Reported measurements

composition, source, Grüneisen parameter
"CsBr (Pm-3m, CsCl structure, 300 K)", lab-measured, 2.026
Pb, lab-measured, 2.8
"Zr (hexagonal, anisotropic component, strain perpendicular to c, in the basal plane, 300 K)", lab-measured, 0.86
"NaI (Fm-3m, NaCl structure, low-temperature limit (T to 0 K))", lab-measured, 1.04
"Mo (Im-3m, bcc, 293 K)", lab-measured, 1.6
"Mg3Al2Si3O12 (garnet, 298 K)", lab-measured, 1.24
Al (173 K), lab-measured, 2.3
"RbI (Fm-3m, NaCl structure, thermodynamic, low temperature)", lab-measured, -0.18
Al2O3 (thermodynamic gamma), lab-measured, 1.28
"CsI (Pm-3m, CsCl structure, high-temperature limit)", lab-measured, 2.01
Rh (at normal volume (V/V0 = 1)), lab-measured, 2.26
Na (293 K), lab-measured, 1.25
"Na8Si46 (Pm-3n, type I clathrate, 298 K)", lab-measured, 2.68
"LiCl (Fm-3m, rock salt, 300 K)", lab-measured, 1.639
K (bcc), lab-measured, 1.65
"Fe (Im-3m, bcc, from thermal expansion, bulk modulus and heat capacity)", lab-measured, 1.7
"MgAl2O4 (Fd-3m, spinel, thermodynamic, with Hill average bulk modulus, 298 K)", lab-measured, 1.407
"Sn (tetragonal, 298 K)", lab-measured, 2.14
InP (high-temperature value), lab-measured, 0.6
"LiF (Fm-3m, rock salt, low-temperature limit)", lab-measured, 1.65
Co (298 K), lab-measured, 2.1
"V2O3 (R-3c, α-Al2O3 type (trigonal), from Hill average bulk modulus, 273 K)", lab-measured, 1.59
"Fe3O4 (Fd-3m, powder, spinel)", lab-measured, 1.16
NaCl, lab-measured, 1.55
"CdF2 (Fm-3m, fluorite, 295 K)", lab-measured, 2.447
Sb (298 K), lab-measured, 0.84
LiF, lab-measured, 1.66